Laboratory data

formula & method & Schottky barrier for electrons [eV] \\
\hline
ZnO (film, (000-1) face, O-terminated surface, Mn deposited at room temperature, before annealing, with Mn, 298 K) & experiment & 1.1 \\
InP ((110) face, in situ cleaved, n-type, with Ag) & experiment & 0.61 \\
Si (n-type, with Cr, 300 K) & experiment & 0.57 \\
Al0.21Ga0.79N (with Pd) & experiment & 1.13 \\
AlAs (with Pt, 300 K) & experiment & 1 \\
Si ((100) face, n-type Si, with TiSi2) & experiment & 0.6 \\
Si (n-type, typical value, with Cu) & experiment & 0.6 \\
SiC (P63mc, film, (0001) face, 4H, n-type, as deposited, with Ti0.58W0.42) & experiment & 1.23 \\